[experimental] Sc (along a, 298 K): linear thermal expansion coefficient = 7.55 10⁻⁶/K
[experimental] ZnTe (283 K): linear thermal expansion coefficient = 8.19 10⁻⁶/K
[experimental] Ta (annealed, 293 K): linear thermal expansion coefficient = 6.5 10⁻⁶/K
[experimental] TiC (ceramic, mean up to the stated temperature): linear thermal expansion coefficient = 9.7 10⁻⁶/K
[experimental] W (Im-3m, bcc, 273 to 2673 K): linear thermal expansion coefficient = 5.82 10⁻⁶/K
[experimental] Nd (double hexagonal close packed, 298 to 773 K): linear thermal expansion coefficient = 7.58 10⁻⁶/K
[experimental] Mg2Sn (300 K): linear thermal expansion coefficient = 16 10⁻⁶/K
[experimental] Ge (77 K): linear thermal expansion coefficient = 1.4 10⁻⁶/K
[experimental] Bi2Sr2CaCu2O8 (ceramic, 2212 low-Tc phase, nominal 2:2:1:2 composition, oxygen content not determined, along c, 298 to 850 K): linear thermal expansion coefficient = 14 10⁻⁶/K
[experimental] BeO (P63mc, wurtzite, along c, 291 K): linear thermal expansion coefficient = 5.1 10⁻⁶/K
[experimental] U (Im-3m, γ, above 775 C): linear thermal expansion coefficient = 21.6 10⁻⁶/K
[experimental] Mn3AgN (Pm-3m, polycrystal, antiperovskite, 240 to 280 K): linear thermal expansion coefficient = -14 10⁻⁶/K
[experimental] HfC (ceramic): linear thermal expansion coefficient = 6.8 10⁻⁶/K
[experimental] Si3N4 (ceramic, hot-pressed, with sintering aids, 298 to 1273 K): linear thermal expansion coefficient = 2.6 10⁻⁶/K
[experimental] BaS (cubic, 298 to 1273 K): linear thermal expansion coefficient = 12 10⁻⁶/K
[experimental] Mo5SiB2 (I4/mcm, D8_1, along c, 300 K): linear thermal expansion coefficient = 8.6 10⁻⁶/K